Measurements on PbO2 (β) yield an optical gap of 1.7 eV.
By experiment, one obtains for ZnO (P63mc, film, wurtzite, direct, 2 at.% H, sputtered at 275 C, optical absorption) an optical gap of 3.31 eV.
By experiment, one obtains for As37.6Se62.4 (amorphous, glass; edge at 15% transmission, 0.178 cm thick (absorption about 8 cm-1), optical transmission, 298 K) an optical gap of 1.52 eV.
Measurements on Ge30Se70 (amorphous, bulk glass) yield an optical gap of 2.17 eV.
By experiment, one obtains for B (R-3m, beta-rhombohedral, from maximum slope, impure sample, photoconductivity edge, along [010]) an optical gap of 1.44 eV.
By experiment, one obtains for EuSe (fcc, 4f to 5d t2g gap) an optical gap of 1.8 eV.
By experiment, one obtains for WO3 (optical absorption, 300 K) an optical gap of 2.6 eV.
Measurements on Ta2O5 (powder, UV-visible absorption) yield an optical gap of 3.9 eV.
Measurements on InP (direct, square-root fit to absorption edge, optical absorption, 298 K) yield an optical gap of 1.35 eV.
Measurements on GaInO3 (film, approximate absorption edge; conducting film, possibly Sn-doped, optical absorption) yield an optical gap of 3.3 eV.
By experiment, one obtains for Bi1.04Cu1.05Se0.99Cl0.01O (diffuse reflectance) an optical gap of 0.81 eV.
Measurements on Ge40Se60 (amorphous, film, PECVD, as-deposited, contains hydrogen, Tauc plot) yield an optical gap of 1.88 eV.
Measurements on ZnGeN2 (powder, diffuse reflectance) yield an optical gap of 3.3 eV.
By experiment, one obtains for ZrScMo2VO12 (Pbcn, orthorhombic, approximate, higher of two absorption gaps reported, UV-vis absorption, 298 K) an optical gap of 2.3 eV.
Measurements on Gd1.5Lu1.5Al5O12 (Ia-3d, garnet, UV/vis absorption) yield an optical gap of 6.37 eV.
By experiment, one obtains for Sr2Al2SiO7 (powder, tetragonal, host absorption edge, undoped, diffuse reflectance) an optical gap of 5.72 eV.